compound	hole mass (measured) [m_e]
Ge (300 K)	0.23
Si (isotropic spherical-band approximation, heavy holes, 4 K)	0.5
ZnSnSb2 (second valence band (p2), 300 K)	0.031
Cu2O (Pn-3m, cuprite, polaron mass, before polaron correction, light holes)	0.58
Si (300 K)	0.49
ZnO (density-of-states)	0.59
GaP (heavy holes)	0.54
Si (band curvature mass, heavy holes, 298 K)	0.52
C (Fd-3m, diamond, Hall effective mass)	0.75
PbTe (second (heavy-hole) valence band, p-type, from transport analysis, heavy holes)	1.2
CuInSe2 (I-42d, chalcopyrite, light holes, 300 K)	0.09
Ge (field along [100], heavy holes, 1 K)	0.2825
GaSb (F-43m, zincblende, light holes)	0.047
PbTe (band edge, L valley, T <= 8 K, longitudinal)	0.31
GaAs (light holes, 4.2 K)	0.087
Ge (density-of-states, 298 K)	0.34